Reported measurements

| compound | core-level binding energy [eV], measured |
|---|---|
| Tm (4d, unresolved, for Tm) | 180 |
| Cr (3s, relative to Fermi level, for Cr) | 74.1 |